Values from experiment

According to lab measurements, P4S3 (A, 298 K) has a heat capacity of 39 cal/(mol K).
According to lab measurements, Np (298 K) has a heat capacity of 7 cal/(mol K).
In the laboratory, KClO4 (298 K) shows a heat capacity of 27 cal/(mol K).
According to lab measurements, BaSi2O5 (298 K) has a heat capacity of 32 cal/(mol K).
In the laboratory, KI (298 K) shows a heat capacity of 14 cal/(mol K).
In the laboratory, NdB6 (293 K) shows a heat capacity of 24 cal/(mol K).
According to lab measurements, C (Fd-3m, diamond, 300 K) has a heat capacity of 1.5 cal/(mol K).
In the laboratory, NdCl3(H2O)6 (298 K) shows a heat capacity of 86 cal/(mol K).